According to lab measurements, Cu (for Ru, 1221 to 1335 K) has an activation energy of diffusion of 257 kJ/mol.
In the laboratory, Cu (for Pb, 1007 to 1225 K) shows an activation energy of diffusion of 182 kJ/mol.
According to lab measurements, V (polycrystal, for Zr, 1578 to 1888 K) has an activation energy of diffusion of 369 kJ/mol.
According to lab measurements, Se (P3121, grey, hexagonal, for Se, along c, 425 to 488 K) has an activation energy of diffusion of 116 kJ/mol.
According to lab measurements, Fe0.951Mn0.049 (polycrystal, for Fe, 1263 to 1573 K) has an activation energy of diffusion of 255 kJ/mol.
In the laboratory, Fe (Fm-3m, γ, for Mn) shows an activation energy of diffusion of 276 kJ/mol.
In the laboratory, Ni (fcc, monovacancy term of two-exponential fit, for Ni) shows an activation energy of diffusion of 278 kJ/mol.
According to lab measurements, U (polycrystal, γ, for C, 1130 to 1270 K) has an activation energy of diffusion of 123 kJ/mol.
According to lab measurements, Co60Fe15V25 (polycrystal, for Co, 1277 to 1570 K) has an activation energy of diffusion of 313 kJ/mol.
According to lab measurements, Cu (0-28.6 at.% Zn, for Zn, 910 to 1150 K) has an activation energy of diffusion of 176 kJ/mol.
According to lab measurements, Cu (protium, absence of trapping, for H) has an activation energy of diffusion of 38 kJ/mol.
In the laboratory, Al2O3 (R-3c, corundum, for O, 1853 to 2113 K) shows an activation energy of diffusion of 788 kJ/mol.
According to lab measurements, SiO2 (quartz, dry, for O, along c) has an activation energy of diffusion of 159 kJ/mol.
In the laboratory, W (bcc, for W) shows an activation energy of diffusion of 526 kJ/mol.
According to lab measurements, Fe0.96Ti0.04 (polycrystal, for Fe, 1273 to 1673 K) has an activation energy of diffusion of 205 kJ/mol.
In the laboratory, SiO2 (amorphous, vitreous silica, 22Na tracer, Infrasil fused quartz, for Na, 443 to 523 K) shows an activation energy of diffusion of 118 kJ/mol.
In the laboratory, BeO (for C, 1523 to 2073 K) shows an activation energy of diffusion of 253 kJ/mol.
According to lab measurements, Al2O3 (polycrystal, for U, 1623 to 1773 K) has an activation energy of diffusion of 417 kJ/mol.
According to lab measurements, Cu (for Ni, 1128 to 1328 K) has an activation energy of diffusion of 233 kJ/mol.
In the laboratory, Fe (for V) shows an activation energy of diffusion of 244 kJ/mol.
In the laboratory, Ti (Im-3m, β, bcc, for Ti) shows an activation energy of diffusion of 251 kJ/mol.
According to lab measurements, Fe0.839Cr0.161 (for Fe, 868 to 950 K) has an activation energy of diffusion of 226 kJ/mol.
According to lab measurements, Be0.33Cu0.67 (β, intrinsic diffusion, approximate composition, for Cu) has an activation energy of diffusion of 105 kJ/mol.
According to lab measurements, Zr (Im-3m, β (bcc), for C) has an activation energy of diffusion of 150 kJ/mol.
In the laboratory, Fe (Im-3m, α, bcc, paramagnetic range, for Ni) shows an activation energy of diffusion of 234 kJ/mol.
According to lab measurements, W (for W) has an activation energy of diffusion of 520 kJ/mol.
According to lab measurements, Ca5(PO4)3F (apatite, 4He, Durango apatite, for He) has an activation energy of diffusion of 150 kJ/mol.
In the laboratory, Ti (for Co, 1173 to 1873 K) shows an activation energy of diffusion of 128 kJ/mol.
In the laboratory, NiAl (Pm-3m, B2, for Ni) shows an activation energy of diffusion of 291 kJ/mol.
According to lab measurements, Co0.5Ni0.5 (polycrystal, for Fe, 1273 to 1523 K) has an activation energy of diffusion of 320 kJ/mol.
In the laboratory, AgBr (for Br) shows an activation energy of diffusion of 186 kJ/mol.
In the laboratory, Cu (interdiffusion, dilute limit, for Ni, 1038 to 1339 K) shows an activation energy of diffusion of 228 kJ/mol.